Laboratory data

As measured, KH2PO4 (at 266 nm, in the basal plane, 298 K) is found to have a refractive index of 1.5593.
AlP (F-43m, at 520 nm, zincblende, approximate, near band-gap wavelength) was studied experimentally, and its refractive index equals 3.
(NH4)5Fe3(SO4)6O(H2O)7 (P-1, at 589 nm, carlsonite, middle principal value) was studied experimentally, and its refractive index equals 1.585.
As measured, KH2PO4 (at 633 nm, tetragonal) is found to have a refractive index of 1.507.
KAl3Si3O10(OH)2 (at 589 nm, muscovite, natural, probable minor ferrophengite admixture, least principal value) was studied experimentally, and its refractive index equals 1.564.
Al2O3 (at 700 nm, ruby, Cr-doped (ruby), in the basal plane) was studied experimentally, and its refractive index equals 1.7635.
Na2ZrSi3O9(H2O)2 (at 589 nm, catapleiite, in the basal plane) was studied experimentally, and its refractive index equals 1.596.
Fe2(SO4)3(H2O)9 (at 589 nm, coquimbite, along c) was studied experimentally, and its refractive index equals 1.548.
ZnS (at 10600 nm, hexagonal, 298 K) was studied experimentally, and its refractive index equals 2.3.
As measured, CrF3 (at 589 nm, middle principal value) is found to have a refractive index of 1.568.
As measured, CaHAsO4(H2O)2 (at 589 nm, pharmacolite, monoclinic) is found to have a refractive index of 1.589.
As measured, LaF3 (film, at 650 nm, polycrystalline film, average index) is found to have a refractive index of 1.593.
FeSO4(H2O)5 (at 589 nm, siderotil) was studied experimentally, and its refractive index equals 1.526.
As measured, CuUO4(H2O)2 (at 589 nm, middle principal value) is found to have a refractive index of 1.792.
Pr(NO3)3(H2O)4 (at 589 nm, least principal value) was studied experimentally, and its refractive index equals 1.531.
Ca(OH)2 (at 589 nm, portlandite, along c) was studied experimentally, and its refractive index equals 1.545.